## Ba (Im-3m, bcc, 293 K)
Experimental results
unit cell: a = 5.019 Å

## Ba3(V2O3)(PO4)3
Experimental results
unit cell: a = 5.137 Å, b = 12.418 Å, c = 20.724 Å